Values from experiment

| compound | core-level binding energy [eV], measured |
|---|---|
| Ta2O5 (4f, ionization energy from vacuum level, higher-energy peak, for Ta) | 35.1 |
| KF (1s, for F) | 684.5 |
| PrFe0.6Ru0.1Ni0.3O3 (powder, perovskite, Ni 2p3/2, Ni(III) component, oxygen-deficient, as-prepared catalyst, for Ni) | 856.1 |
| Ge (3d5/2, for Ge) | 29.39 |
| U (5s, one-particle approximation not valid, for U) | 321 |
| GaAs (3d, rounded value, for As) | 40 |
| In2O3 (O 1s, charge referenced to adventitious C 1s at 284.6 eV, for O) | 530.1 |
| Sm (3d5/2, for Sm) | 1081 |
| InI3 (3d5/2, for In) | 446.3 |
| Pa (4p1/2, for Pa) | 1224 |
| Cu (2p, for Cu) | 932.67 |
| KIO4 (3d5/2, for I) | 625.4 |